Values from experiment

Cu (interdiffusion, dilute Ni limit, for Ni, 1038 to 1339 K) by measurement -> diffusion prefactor D0 1.4 cm²/s
Li2Si3O7 (amorphous, glass, for Li, 543 to 713 K) by measurement -> diffusion prefactor D0 0.0028 cm²/s
Ag (fcc, divacancy term of two-exponential fit, for Ag) by measurement -> diffusion prefactor D0 4.7 cm²/s
TiO1.006 (high-temperature form, defective NaCl structure, for Ti) by measurement -> diffusion prefactor D0 1 cm²/s
Ni0.58Al0.42 (β, for Ni, 1273 to 1623 K) by measurement -> diffusion prefactor D0 0.035 cm²/s
Pd (for H, 322 to 449 K) by measurement -> diffusion prefactor D0 0.0029 cm²/s
Ni (dilute solution, for Au, 1173 to 1373 K) by measurement -> diffusion prefactor D0 2 cm²/s
Fe0.527Al0.473 (Pm-3m, B2, for Co, 1173 to 1423 K) by measurement -> diffusion prefactor D0 6300 cm²/s
HgSe (for Se) by measurement -> diffusion prefactor D0 2e-07 cm²/s
RbBr (above 600 K, for Kr) by measurement -> diffusion prefactor D0 0.0005 cm²/s
LiF (low-temperature range, for Li, 633 to 833 K) by measurement -> diffusion prefactor D0 4.5e-07 cm²/s
Fe0.9885C0.0115 (polycrystal, for Fe, 1273 to 1573 K) by measurement -> diffusion prefactor D0 0.052 cm²/s